Task: give the experimental result for PbTe (Fm-3m, NaCl type, 300 K).
Answer: heat capacity 50.7 J/(mol K)

Q: What heat capacity has been measured for NiTi (298 K)?
A: 46.75 J/(mol K).

Task: give the experimental result for Ta (commercially pure, 298 K).
Answer: heat capacity 25.2 J/(mol K)

Q: What heat capacity has been measured for BeF2 (α, 298 K)?
A: 51.82 J/(mol K).

Task: give the experimental result for ZnS (CVD, standard grade, 296 K).
Answer: heat capacity 45.6 J/(mol K)

Q: What heat capacity has been measured for CuO (C2/c, tenorite, 298 K)?
A: 42.25 J/(mol K).

Task: give the experimental result for Sn (grey, 298 K).
Answer: heat capacity 25.8 J/(mol K)

Q: What heat capacity has been measured for MoO2 (298 K)?
A: 56.58 J/(mol K).